Laboratory data

As measured, Sr5(PO4)3F (average index) is found to have a refractive index of 1.63.
As measured, Au (at 632.8 nm) is found to have a refractive index of 0.19425.
Na (at 435 nm) was studied experimentally, and its refractive index equals 0.058.
TiO2 (amorphous, film, at 550 nm, cathodic arc deposited, 298 K) was studied experimentally, and its refractive index equals 2.51.
YPO4 (I41/amd, at 589 nm, xenotime, along c) was studied experimentally, and its refractive index equals 1.816.
Be2SiO4 (at 589 nm, phenacite, lower of the two principal indices) was studied experimentally, and its refractive index equals 1.65.
As measured, NaFe3(SO4)2(OH)6 (R3m, at 589 nm, natrojarosite, in the basal plane) is found to have a refractive index of 1.832.
As measured, CsI (at 589 nm, cation coordination 8, mean if anisotropic) is found to have a refractive index of 1.788.
As measured, Li2B4O7 (at 632.82 nm, in the basal plane, 298 K) is found to have a refractive index of 1.6088.
K4Mn(VO4)3 (at 589 nm, least principal value) was studied experimentally, and its refractive index equals 1.925.
Na2B4O7(H2O)10 (C2/c, at 589 nm, borax, middle principal value) was studied experimentally, and its refractive index equals 1.4687.
MgMnF4 (at 589 nm, greatest principal value) was studied experimentally, and its refractive index equals 1.452.
As measured, Ca3Fe2(SiO4)3 (Ia-3d, at 589 nm, andradite garnet, approximate, natural mineral) is found to have a refractive index of 1.89.
MnSO4(H2O)5 (at 589 nm, least principal value) was studied experimentally, and its refractive index equals 1.494.
As measured, LaF3 (film, at 1500 nm, indicative, varies with preparation) is found to have a refractive index of 1.576.
As measured, Cu2O (cuprite, red light) is found to have a refractive index of 2.849.
BaAl2(SiO4)2 (at 589 nm, greatest principal value) was studied experimentally, and its refractive index equals 1.6.
As measured, SnO2 (P42/mnm, at 578 nm, cassiterite, in the basal plane, 289 K) is found to have a refractive index of 2.0007.
As measured, C (P63/mmc, at 546 nm, graphite, along c) is found to have a refractive index of 1.81.
As measured, KAl3Si3O10(OH)2 (at 589 nm, muscovite, Fe-free, middle principal value) is found to have a refractive index of 1.582.
Ag (film, at 1611 nm) was studied experimentally, and its refractive index equals 0.15.
NiO (in the visible, 298 K) was studied experimentally, and its refractive index equals 2.33.
Ge (at 10000 nm) was studied experimentally, and its refractive index equals 4.0057.
As measured, BeAl2O4 (at 589 nm, chrysoberyl, flux-grown synthetic alexandrite, least principal value) is found to have a refractive index of 1.742.
LiAlSi2O6 (spodumene, single value for birefringent gem) was studied experimentally, and its refractive index equals 1.67.
As2S3 (at 630 nm) was studied experimentally, and its refractive index equals 2.61.
As measured, BaCl2(H2O)2 (monoclinic) is found to have a refractive index of 1.646.
As measured, Cs2Mg(SO4)2(H2O)6 (at 589 nm, monoclinic Tutton's salt, least principal value) is found to have a refractive index of 1.4857.
As measured, Se (at 1152.3 nm, trigonal (point group 32), along c, 296 K) is found to have a refractive index of 3.573.
As measured, Ge (film, at 2000 nm) is found to have a refractive index of 4.12.
BaSi2O5 (amorphous, at 589 nm, glass) was studied experimentally, and its refractive index equals 1.61.
As measured, NH4La(SeO4)2 (at 589 nm, middle principal value) is found to have a refractive index of 1.676.